Values from experiment

In the laboratory, Co0.25Pd0.75 (film, perpendicular film anisotropy Ku = MsHk/2, 50 nm sputtered film on MgO seed, nominal composition, approximate) shows a magnetic anisotropy constant of 0.07 MJ/m³.
According to lab measurements, Ga0.89Fe1.11O3 (orthorhombic, K1 in the a-c plane, along a-c plane, 4.2 K) has a magnetic anisotropy constant of 0.322 MJ/m³.
According to lab measurements, Ba3Co2Fe24O41 (Z-type hexaferrite) has a magnetic anisotropy constant of -0.18 MJ/m³.
According to lab measurements, Mn5Ge3 (P63/mcm, hexagonal Mn5Si3 (D8_8) type, c-axis easy, 77 K) has a magnetic anisotropy constant of 0.42 MJ/m³.
In the laboratory, Ni (fcc, first cubic anisotropy constant, 293 K) shows a magnetic anisotropy constant of -0.0049 MJ/m³.
According to lab measurements, MnTi0.27Fe1.73O4 (K1, 4.35 K) has a magnetic anisotropy constant of 0.23 MJ/m³.
In the laboratory, PbFe12O19 (K1, 298 K) shows a magnetic anisotropy constant of 0.22 MJ/m³.
In the laboratory, Ni2MnGa (tetragonal martensite, below 276 K) shows a magnetic anisotropy constant of 0.117 MJ/m³.